Measurements on Sc (P63/mmc, α, close-packed hexagonal, 300 K) yield an elastic constant C44 of 27 GPa. By experiment, one obtains for KMg3AlSi3O10(OH)2 (phlogopite, natural crystal, monoclinic treated as hexagonal, 298 K) an elastic constant C44 of 5.6 GPa. By experiment, one obtains for W (Im-3m, bcc) an elastic constant C44 of 160 GPa. Measurements on PbS yield an elastic constant C44 of 25 GPa. By experiment, one obtains for Sn (I41/amd, β, 301 K) an elastic constant C44 of 22 GPa. Measurements on Na (adiabatic, 299 K) yield an elastic constant C44 of 4.2 GPa. By experiment, one obtains for Mg an elastic constant C44 of 17 GPa. Measurements on NaCl (298 K) yield an elastic constant C44 of 13 GPa. Measurements on SbSI (paraelectric (phase I), constant electric displacement, 295 K) yield an elastic constant C44 of 22 GPa. By experiment, one obtains for RbBr (80 K) an elastic constant C44 of 4 GPa. Measurements on NaCl (halite, 800 K) yield an elastic constant C44 of 11 GPa.